Laboratory data

compound, source, Néel temperature [K]
NaCa2Co2V3O12, lab-measured, 8.1
TbRhO3 (approximate), lab-measured, 1.85
"Tb (polycrystal, hcp)", lab-measured, 231
"NdMn2Ge1.6Si0.4 (approximate; in-plane antiferromagnetic order of Mn, canted ferromagnetic below 330 K)", lab-measured, 430
CsMnF4(H2O)2 (canted moments), lab-measured, 1.53
"TbMnO3 (GdFeO3 type, approximate, onset of incommensurate sinusoidal order)", lab-measured, 42
"UGeS (P4/nmm, powder, PbFCl type)", lab-measured, 88
CuO (paramagnetic to noncollinear spiral antiferromagnetic; collinear below 213 K), lab-measured, 230
"ErFeO3 (perovskite, Fe sublattice ordering, slightly canted)", lab-measured, 641
FeTe (coincides with first-order structural transition), lab-measured, 70
NdCrO3 (orthorhombic perovskite), lab-measured, 224
PrNi2B2C, lab-measured, 4